Experimental results

compound, source, bond length [Å]
"BaPdF4 (I4/mcm, KBrF4 type, for Ba-F)", experimental, 2.68
"Si2N2O (Cmc21, orthorhombic, shortest of three Si-N bonds, for Si-N)", experimental, 1.7